Measured properties

composition, source, Curie temperature [K]
MnFeP0.5As0.5, measured, 282
"Ga0.95Mn0.05As (film, annealed epitaxial film, 70-200 nm thick)", measured, 116
Zr0.9Hf0.1Zn2, measured, 10
RuSr2GdCu2O8, measured, 132
"FeCr2S4 (Fd-3m, spinel)", measured, 170
"RuSr2GdCu2O8 (ceramic, weak ferromagnetic ordering of Ru sublattice, from moment squared extrapolated to zero)", measured, 133
"UCu2As2 (P-3m1, CaAl2Si2 type)", measured, 140
Ni (doped with dilute 57Fe probe), measured, 631
Fe74Pt6B20 (amorphous), measured, 728
"Cr5S6 (P-31c, ferrimagnetic above the Neel temperature)", measured, 305
Fe0.738Si0.172Al0.090, measured, 753
"Fe3GeTe2 (monolayer, 2D limit)", measured, 130
"Pd2F6 (R-3, LiSbF6 type)", measured, 10
"Mn2.6Ga (tetragonal, high-temperature magnetic transition)", measured, 771
Fe3Se4 (ordered NiAs type), measured, 320
DyAl2, measured, 62
"La0.7Ba0.297Ca0.003MnO3 (R-3c, polycrystal, rhombohedral, from minimum of dM/dT at 100 Oe)", measured, 332.7
Mn3Ga (bulk), measured, 743
"La2SrFe2CoO9 (Immm, ceramic, orthorhombic triple perovskite, approximate)", measured, 260
Zr0.92Ti0.08Zn2, measured, 40
Ni45Co5Mn25Ga25 (austenite), measured, 444
GaCMn3, measured, 245
La0.75Ag0.25MnO3, measured, 290
"Nd2Mo2O7 (Fd-3m, pyrochlore, approximate, ordering of Mo moments)", measured, 93
"SmZn (Pm-3m, CsCl type)", measured, 125
"MnNiSi (Pnma, TiNiSi type)", measured, 615
"CoCr2O4 (Fd-3m, spinel, ferrimagnetic transition)", measured, 93
"PuGe2 (I41/amd, α-ThSi2 type)", measured, 34.5
Pr0.7Ca0.3Mn0.8Cr0.2O3, measured, 155
"MnSi (P213, film, B20, strained epitaxial film on Si(111), approximate)", measured, 43
EuS, measured, 16.71
Bi0.1Ca0.9MnO3, measured, 114